Experimental results

ZnS (hexagonal) by measurement -> piezoelectric coefficient e33 0.272 C/m²
LiGaO2 (mm2) by measurement -> piezoelectric coefficient e33 0.88 C/m²
Al0.85Sc0.15N (film, c-axis oriented sputtered film, 298 K) by measurement -> piezoelectric coefficient e33 2.14 C/m²
BaTiO3 (ceramic, tetragonal) by measurement -> piezoelectric coefficient e33 18.6 C/m²
PbTiO3 (tetragonal) by measurement -> piezoelectric coefficient e33 5 C/m²
LiNbO3 by measurement -> piezoelectric coefficient e33 1.8 C/m²
ZnO by measurement -> piezoelectric coefficient e33 1.1 C/m²
PbMg0.2233Nb0.4467Ti0.33O3 (domain-engineered multidomain, (001) cut, macroscopic 4mm, 298 K) by measurement -> piezoelectric coefficient e33 20.3 C/m²